[measured] GdBa2Cu3O7 (rare-earth moment ordering, oxygen content near 7): Néel temperature = 2.2 K
[measured] MnCl2(H2O)4 (in 4 kOe field along c, not zero field): Néel temperature = 1.5 K
[measured] NaFeGe2O6 (powder, approximate, incommensurate order): Néel temperature = 13 K
[measured] PrSn3: Néel temperature = 8.6 K
[measured] CeP (Fm-3m, NaCl type, approximate): Néel temperature = 10 K
[measured] PrMnSi (P4/nmm, PbFCl type): Néel temperature = 250 K
[measured] Y1.5Nd0.5BaNiO5: Néel temperature = 17 K
[measured] CuCl0.95Br0.05LaNb2O7 (P4/mmm): Néel temperature = 7 K
[measured] La2CuO4 (orthorhombic, onset, vacuum annealed 200 C): Néel temperature = 85 K
[measured] Cr3Se4 (C2/m): Néel temperature = 80 K
[measured] HoAu2: Néel temperature = 9.2 K
[measured] NiSO4 (CrVO4 type): Néel temperature = 37 K
[measured] Mn (α, approximate): Néel temperature = 100 K
[measured] Ce2O3: Néel temperature = 6 K
[measured] CuCl2 (given only as magnetic transition): Néel temperature = 24 K
[measured] FeF3 (rhombohedral): Néel temperature = 365 K